Values from experiment

PtAl2 (Fm-3m, fluorite, 298 K) by measurement -> unit cell a = 5.91 Å
Al71.8Ni12.7Co15.5 (decagonal quasicrystal, type II superstructure, rounded period along tenfold axis, along c) by measurement -> unit cell c = 8 Å
VAl3 (I4/mmm, TiAl3 type (D0_22), face-centred tetragonal cell) by measurement -> unit cell a = 5.345 Å, c = 8.322 Å
CuLa3SiSe7 (hexagonal) by measurement -> unit cell c = 6.075 Å
Cd1.0Pb9.0(PO4)6(OH)2 (P63/m, apatite) by measurement -> unit cell a = 9.81 Å, c = 7.332 Å
SrAl1.98Si0.02O3.98N0.02 (powder, monoclinic) by measurement -> unit cell a = 8.438 Å, b = 8.828 Å, c = 5.153 Å
P4Se3 by measurement -> unit cell a = 9.739 Å, b = 11.797 Å, c = 26.27 Å
CsGa(SO4)2(H2O)12 (Pa-3, H4_13) by measurement -> unit cell a = 12.401 Å
Ca2SnS4 (orthorhombic) by measurement -> unit cell b = 8.176 Å
CaMg(CO3)2 (R-3, dolomite) by measurement -> unit cell a = 4.812 Å
Sr4NaLiNb10O30 (powder, tetragonal, tetragonal subcell, 298 K) by measurement -> unit cell a = 12.33 Å, c = 3.88 Å
Mn2.29Sc1.14S4 (Fd-3m, intermediate between rocksalt and spinel) by measurement -> unit cell a = 10.523 Å
Ni67Al25Co8 (polycrystal, nanocrystalline, partly disordered after high-pressure shear) by measurement -> unit cell a = 3.59 Å
Na0.873K0.027Ba0.1Nb0.855Sb0.045Ti0.1O3 (ceramic, tetragonal, 298 K) by measurement -> unit cell a = 3.929 Å, c = 3.939 Å
Ag2Se (cubic) by measurement -> unit cell a = 5.006 Å
ZnSnAs2 (I-42d, chalcopyrite, 298 K) by measurement -> unit cell a = 5.851 Å, c = 11.704 Å
Ba2NaNb5O15 (orthorhombic, tungsten bronze type, 298 K) by measurement -> unit cell a = 17.592 Å, b = 17.626 Å, c = 7.99 Å
TiCu4 (Au4Zr type) by measurement -> unit cell c = 12.897 Å
Au3Hg (hexagonal) by measurement -> unit cell a = 2.916 Å, c = 4.78 Å
Hg5Ga2Te8 (298 K) by measurement -> unit cell a = 6.235 Å
CdS (P63mc, film, wurtzite, defected film with 22H polytype reflections) by measurement -> unit cell a = 4.129 Å
CrCl2 by measurement -> unit cell a = 6.64 Å
Al2OSiO4 (kyanite, triclinic) by measurement -> unit cell a = 7.123 Å, b = 7.848 Å, c = 5.564 Å
Rh (Fm-3m, fcc, 298 K) by measurement -> unit cell a = 3.803 Å
TiSb (hexagonal) by measurement -> unit cell a = 4.07 Å, c = 6.306 Å
UHg3 (hexagonal) by measurement -> unit cell a = 3.32 Å, c = 4.88 Å
OsO2 (tetragonal) by measurement -> unit cell a = 4.519 Å, c = 3.196 Å
La0.93Eu0.93Sr0.14CuO4 (P4/nmm, T* structure) by measurement -> unit cell a = 3.871 Å, c = 12.597 Å
(V0.962Cr0.038)2O3 (R-3c, powder, rhombohedral) by measurement -> unit cell a = 4.998 Å, c = 13.912 Å
NaFeRuO4 (CaFe2O4 type) by measurement -> unit cell a = 9.218 Å, b = 2.956 Å, c = 10.848 Å
Mo6Te6I2 by measurement -> unit cell a = 10.32 Å, c = 11.52 Å
K2CuCl4(H2O)2 (P42/mnm, mitscherlichite) by measurement -> unit cell a = 7.45 Å, c = 7.88 Å